Values from experiment

## NbSe2 (P63/mmc, 4H, phase reported at Nb excess x 0.05-0.17)
Experimental results
unit cell: a = 3.44 Å, c = 25.24 Å

## SnO2
Experimental results
unit cell: a = 4.747 Å, c = 3.191 Å

## Ca(UO2)4(PO4)2(OH)4(H2O)7 (phosphuranylite)
Experimental results
unit cell: a = 15.85 Å, b = 17.42 Å, c = 13.76 Å

## Au0.075Cu0.925
Experimental results
unit cell: a = 3.664 Å

## Ca(Cr0.5W0.5)O3 (orthorhombic)
Experimental results
unit cell: a = 5.47 Å, b = 7.7 Å, c = 5.35 Å

## InTm (Pm-3m, CsCl type)
Experimental results
unit cell: a = 3.739 Å

## C(N3)3SbCl6
Experimental results
unit cell: a = 9.27 Å, b = 10.96 Å, c = 15.3 Å

## Rh2O3 (R-3c, corundum type)
Experimental results
unit cell: a = 5.11 Å, c = 13.82 Å

## (Sr0.5La1.5)(Mg0.5Co0.5)O4 (I4/mmm, K2NiF4 type)
Experimental results
unit cell: a = 3.82 Å, c = 12.58 Å

## Mo9O26 (triclinic)
Experimental results
unit cell: a = 8.145 Å, b = 11.89 Å, c = 19.66 Å

## InN (P63mc, wurtzite)
Experimental results
unit cell: a = 3.533 Å, c = 5.692 Å

## TiCu2 (VAu2 type)
Experimental results
unit cell: a = 4.37 Å

## PbTe (Fm-3m, NaCl type, 298 K)
Experimental results
unit cell: a = 6.459 Å

## (NH4)2Mn2(BeF4)3 (P213, powder, langbeinite type)
Experimental results
unit cell: a = 10.217 Å

## Sn (β (white tin, tetragonal))
Experimental results
unit cell: a = 5.831 Å, c = 3.181 Å

## Ni3(OH)6(H2O)2 (P-31m, α)
Experimental results
unit cell: a = 5.34 Å, c = 7.5 Å

## Na (Im-3m, bcc, 298 K)
Experimental results
unit cell: a = 4.29 Å

## Ti7S12 (R-3m, 12R)
Experimental results
unit cell: c = 34.326 Å

## MnCO3 (R-3c, rhodochrosite, synthetic)
Experimental results
unit cell: a = 4.777 Å, c = 15.66 Å

## NbAl3 (I4/mmm, D0_22 type)
Experimental results
unit cell: c = 8.601 Å

## K2Mo6S6 (P63/m, powder, Tl2Mo6Se6 type)
Experimental results
unit cell: a = 8.72 Å, c = 4.408 Å

## Pb11CrO16 (P6322, santanaite)
Experimental results
unit cell: a = 9.03 Å, c = 39.84 Å

## Ni12P5 (LT)
Experimental results
unit cell: a = 8.646 Å, c = 5.072 Å

## PdFe3N (perovskite-like, M on 1a corner site)
Experimental results
unit cell: a = 3.866 Å

## LaPbBiOS3 (polycrystal, tetragonal)
Experimental results
unit cell: a = 4.097 Å, c = 19.793 Å

## La6CoGe2S14 (hexagonal)
Experimental results
unit cell: a = 10.318 Å

## VN (cubic face-centred (γ))
Experimental results
unit cell: a = 4.126 Å

## MgO (Fm-3m, rocksalt, bulk crystal)
Experimental results
unit cell: a = 4.216 Å

## RbCuVF6 (CsAgFeF6 type)
Experimental results
unit cell: a = 6.883 Å, b = 7.459 Å, c = 10.157 Å

## PtTe2 (P-3m1, CdI2 type)
Experimental results
unit cell: a = 4.02 Å, c = 5.22 Å

## Cu3PS4 (powder)
Experimental results
unit cell: a = 7.268 Å, b = 6.325 Å, c = 6.068 Å

## GaSb
Experimental results
unit cell: a = 6.097 Å